Values from experiment

formula & method & refractive index \\
\hline
Al2O3 (at 1060 nm) & experiment & 1.7466 \\
Al4(OH)8Si4O10 (Cc, at 589 nm, kaolinite, greatest principal value) & experiment & 1.566 \\
KHCO3 (P21/c, at 656.3 nm, kalicinite, greatest principal value) & experiment & 1.569 \\
PbZnSiO4 (at 589 nm, larsenite) & experiment & 1.95 \\
Sc2OSiO4 (at 589 nm, greatest principal value) & experiment & 1.85 \\
NaHSO4 (at 589 nm, greatest principal value) & experiment & 1.47 \\
BiF3 (at 589 nm, cubic) & experiment & 1.74 \\
SiO2 (amorphous, visible light) & experiment & 1.46 \\
SiO2 (at 589 nm, tridymite, synthetic, greatest principal value) & experiment & 1.473 \\
KBO2 (at 589 nm, least principal value) & experiment & 1.45 \\
B(OH)3 (at 589 nm, sassolite, triclinic, least principal value) & experiment & 1.34 \\
ZnFe4(PO4)3(OH)5 (at 589 nm, greatest principal value) & experiment & 1.767 \\
Ca2Ba(CO3)2F2 (Cmcm, at 589 nm, podlesnoite, middle principal value) & experiment & 1.612 \\
CoCO3 (at 589 nm, sphaerocobaltite, least principal value) & experiment & 1.601 \\
LaF3 (film, at 550 nm, evaporated film, substrate at 30 C, packing density 0.80) & experiment & 1.55 \\
Rb2Zn(SO4)2(H2O)6 (at 718 nm, monoclinic, least principal value) & experiment & 1.4795 \\
LiAlSi2O6 (at 589 nm, spodumene, natural gem, middle principal value) & experiment & 1.666 \\
CsIn(SO4)2(H2O)12 (at 486.1 nm, alum) & experiment & 1.4711 \\
SiO2 (at 589 nm, tridymite, natural, orthorhombic, middle principal value) & experiment & 1.478 \\
SrS (long-wavelength limit, n infinity) & experiment & 1.927 \\
Cu3(CO3)2(OH)2 (at 589 nm, azurite, mineral) & experiment & 1.76 \\
Fe (red light) & experiment & 2.62 \\
KAlSi3O8 (at 589 nm, microcline, greatest principal value) & experiment & 1.529 \\
Co(NH4)2(SO4)2(H2O)6 (at 589 nm, monoclinic, least principal value) & experiment & 1.49 \\